[lab-measured] Mg2Sn: electronic permittivity = 16
[lab-measured] AlAs (300 K): electronic permittivity = 8.2
[lab-measured] C (Fd-3m, diamond, square of refractive index): electronic permittivity = 5.7
[lab-measured] NaCl: electronic permittivity = 2.4